Values from experiment

As measured, Zr0.838Y0.162O1.919 (ceramic, second similar specimen, corrected to zero porosity, 1366.5 K) is found to have a thermal conductivity of 0.0163 W/(cm K).
As measured, C (graphite, pyrolytic, perpendicular to layer planes, along c, 373.2 K) is found to have a thermal conductivity of 0.0442 W/(cm K).
Ag (90 K) was studied experimentally, and its thermal conductivity equals 5 W/(cm K).
As measured, MgAl7O11.5 (spinel, 80.49 K) is found to have a thermal conductivity of 0.585 W/(cm K).
As measured, Ni0.3Zn0.7Fe2O4 (polycrystal, large grained, density 5.1 g/cm3, 201 K) is found to have a thermal conductivity of 0.036 W/(cm K).
As measured, Pb (500 K) is found to have a thermal conductivity of 0.33 W/(cm K).
Cd (purity at least 99.9%, 80 K) was studied experimentally, and its thermal conductivity equals 1.06 W/(cm K).
As measured, BaF2 (Fm-3m, fluorite, 323 K) is found to have a thermal conductivity of 0.11 W/(cm K).